Values from experiment

EuTe (cubic) | measured | density 6.5 g/cm³
ZrSiO4 (zircon, specific gravity, mineral) | measured | density 4.7 g/cm³
K2CuCl4(H2O)2 | measured | density 2.4 g/cm³
MgAl2O4 (ceramic, cubic spinel) | measured | density 3.6 g/cm³
Cu7Te5 (rickardite, calculated from X-ray cell) | measured | density 7.4 g/cm³
Cd (polycrystal, vacuum-distilled, 293 K) | measured | density 8.7 g/cm³
MnCl2 (R-3m, scacchite, calculated from measured cell) | measured | density 3 g/cm³
PtSi (Pnma, orthorhombic) | measured | density 12 g/cm³